## LiMn2O4 (polycrystal, highly (111)-oriented wafer)
Lab-measured results
Young's modulus: 95.73 GPa

## Al2O3 (amorphous, film, ALD film on Si substrate)
Lab-measured results
Young's modulus: 150 GPa

## Cu (polycrystal, cold-drawn pure copper)
Lab-measured results
Young's modulus: 127 GPa

## Al
Lab-measured results
Young's modulus: 65 GPa